Measured properties

## K3C60 (calorimetric)
Experimental results
Debye temperature: 70 K

## Cu (calorimetric)
Experimental results
Debye temperature: 309 K

## MgO (elastic, 298 K)
Experimental results
Debye temperature: 942 K

## Zr0.55Al0.10Ni0.05Cu0.30 (amorphous, rapidly quenched ribbon, calorimetric)
Experimental results
Debye temperature: 250 K